Measured properties

K0.61CoO2 (calorimetric) by measurement -> Debye temperature 401 K
YbOs4Sb12 (filled skutterudite, nominal Yb content, fit 2-3.5 K, Yb2O3 impurity present, calorimetric) by measurement -> Debye temperature 226 K
MgO (periclase, elastic, 298 K) by measurement -> Debye temperature 941 K
Nb0.952Mo0.048 (Im-3m, bcc) by measurement -> Debye temperature 247 K
LiI (Fm-3m, rock salt, from Hill average velocities, elastic, 295 K) by measurement -> Debye temperature 179.8 K
W (calorimetric, 0 K) by measurement -> Debye temperature 388 K
Ti0.99Rh0.01 (hexagonal, calorimetric) by measurement -> Debye temperature 385 K
Nd3Ga5O12 (garnet) by measurement -> Debye temperature 513.4 K
UIr3 (Pm-3m, polycrystal, AuCu3 type, calorimetric) by measurement -> Debye temperature 293 K
Hg (solid) by measurement -> Debye temperature 79.1 K
Pb (polycrystal, bulk coarse-grained sample, diffraction) by measurement -> Debye temperature 84 K
PbSe (calorimetric, 200 K) by measurement -> Debye temperature 138 K
Ag (fcc) by measurement -> Debye temperature 220 K
Ag (calorimetric) by measurement -> Debye temperature 213 K
La by measurement -> Debye temperature 142 K
In (measured at about half the Debye temperature) by measurement -> Debye temperature 108 K
Re (from about half the Debye temperature up to it, calorimetric) by measurement -> Debye temperature 290 K
W (calorimetric) by measurement -> Debye temperature 306 K
Sn (I41/amd, white tin) by measurement -> Debye temperature 195 K
InSb by measurement -> Debye temperature 160 K
Cd3P2 (300 K) by measurement -> Debye temperature 251 K
Mn (Debye fit near T/theta = 0.3, calorimetric) by measurement -> Debye temperature 420 K
ZnS (F-43m, sphalerite, 77 K) by measurement -> Debye temperature 352 K
NbC0.86 (calorimetric) by measurement -> Debye temperature 542 K
Yb (low-temperature limit (0 K)) by measurement -> Debye temperature 118 K
Au (approximate) by measurement -> Debye temperature 170 K
As2O5 (calorimetric) by measurement -> Debye temperature 240 K
MgAl2O4 (Fd-3m, spinel, elastic) by measurement -> Debye temperature 887 K
In (from data near half the Debye temperature, calorimetric) by measurement -> Debye temperature 140 K
Ca (for T near half the Debye temperature, calorimetric) by measurement -> Debye temperature 230 K
Yb (α, at 0 K, calorimetric) by measurement -> Debye temperature 117.6 K
Cd3As2 (I41cd, α, tetragonal) by measurement -> Debye temperature 258 K